Na (sublimation enthalpy at 298 K, 298 K) by measurement -> cohesive energy 108 kJ/mol
Ba (Im-3m, A2 (bcc), enthalpy of sublimation at 298 K, 298 K) by measurement -> cohesive energy 182 kJ/mol
Tl (atomization enthalpy at 298 K, 298 K) by measurement -> cohesive energy 181 kJ/mol
Pb (atomisation enthalpy at 298 K, 298 K) by measurement -> cohesive energy 196 kJ/mol
Rh (heat of sublimation at 25 C, 298 K) by measurement -> cohesive energy 577 kJ/mol
B (standard enthalpy of atomization) by measurement -> cohesive energy 563 kJ/mol
Tb (enthalpy of formation of the gas at 298 K, 298 K) by measurement -> cohesive energy 388.7 kJ/mol
La (standard atomization enthalpy) by measurement -> cohesive energy 427 kJ/mol